- GaAs (amorphous, film, flash-evaporated, annealed to 280 °C): optical gap (measured) 1.17 eV
- CdSe (film, approximate; anodic film on Cd, containing oxygen, photocurrent spectroscopy): optical gap (measured) 1.7 eV
- Ga0.897Sb0.103N (P63mc, film, wurtzite, direct, sputtered at 400 C, UV-Vis Tauc plot, 298 K): optical gap (measured) 2.78 eV
- MoO3: optical gap (measured) 2.9 eV
- H2O (ice, ultraviolet absorption edge): optical gap (measured) 7.4 eV
- ZnS (amorphous, film, sol-gel dip-coated, from absorption threshold wavelength, UV-visible absorption edge, 298 K): optical gap (measured) 3.68 eV
- Zn0.96V0.04O (direct gap, UV-vis Tauc plot): optical gap (measured) 3.23 eV
- GaAs (amorphous, film, flash-evaporated, as-deposited): optical gap (measured) 1.05 eV
- ZnO (linear extrapolation to 0 K, approximate, 0 K): optical gap (measured) 3.37 eV
- WS2 (monolayer): optical gap (measured) 2.1 eV
- CuYO2 (film, delafossite, direct, approximate): optical gap (measured) 3.5 eV
- Si136 (type II clathrate, almost Na-free, trace residual Na): optical gap (measured) 1.9 eV
- InSb (approximate transmission edge): optical gap (measured) 0.18 eV
- Sr2Al2SiO7 (powder, tetragonal, host absorption edge, undoped, diffuse reflectance): optical gap (measured) 5.72 eV
- Si0.976H0.024 (film, E04 (energy where absorption is 10^4 cm-1), hydrogenated microcrystalline film, grains about 6 nm, optical transmission, 298 K): optical gap (measured) 2.06 eV
- Bi2Mo2O9 (powder, direct, microspheres of primary nanoparticles, diffuse reflectance Tauc plot): optical gap (measured) 2.7 eV